Measured properties

formula	refractive index (measured)
K2SO4 (at 656 nm, orthorhombic, least principal value)	1.5
Be3Al2Si6O18 (P6/mcc, at 589 nm, beryl (emerald), along c)	1.6
Mg2MnO2(BO3) (Pbam, at 589 nm, fredrikssonite, greatest principal value)	2
Cs2SeO4 (at 671 nm, middle principal value)	1.6
Al (film, at 436 nm, vacuum-evaporated, 1961 high-purity film)	0.47
CaCO3 (R-3c, at 2172 nm, calcite, relative to air, in the basal plane, 291 K)	1.6
CuFe2(PO4)2(OH)2 (at 589 nm, middle principal value)	1.8
Gd3Sc2Ga3O12 (at 628 nm, cubic garnet)	2
NaCl (at 124 nm)	1.6
KNd(WO4)2 (at 589 nm)	1.9
GaAs (film, at 546.1 nm, (111) epitaxial film, 25 um, on spinel)	3.9
NH4UO2PO4(H2O)3 (at 589 nm, least principal value)	1.6
Mg5(BO3)O(OH)5(H2O)2 (C2/m, at 589 nm, wightmanite, middle principal value)	1.6
SiO2 (at 190 nm, quartz, relative to air, in the basal plane, 293 K)	1.7
Si (at 10270 nm, 296 K)	3.4
DyCl3(H2O)6 (at 589.3 nm, monoclinic, middle principal value)	1.6
Pb5(PO4)3Cl (at 691 nm, pyromorphite, along c)	2
Na3AlF6 (at 589 nm, cryolite, natural mineral)	1.3
ZnO (P63mc, wurtzite, average between LO phonon and gap (n infinity), in the basal plane, 298 K)	1.9
Ca5(SiO4)2(CO3) (at 589 nm, spurrite, greatest principal value)	1.7
FeAl2(SO4)4(H2O)22 (at 589 nm, halotrichite, least principal value)	1.5
Fe3Al2Si2O10(H2O)3 (at 589 nm, daphnite, single index listed)	1.6
ZnS (film, at 550 nm)	2.4
Au (at 400 nm, 298 K)	1.6
SiO2 (at 589 nm, high-temperature quartz, mean index)	1.5
ZnO (film, at 440 nm, c-axis textured sol-gel film, 298 K)	2.3
Cr2O3 (film, at 632.8 nm, MOCVD single layer, 95.3% dense)	2.5
Ge (Fd-3m, diamond structure, infrared)	4
Rb2GeF6 (at 589 nm, least principal value)	1.4
K2S2O8 (at 589 nm, triclinic, middle principal value, 298 K)	1.5
BeO (P63mc, at 589 nm, wurtzite, 293 K)	1.7
KLa(SO4)2(H2O) (P21/c, at 591 nm, least principal value, 298 K)	1.6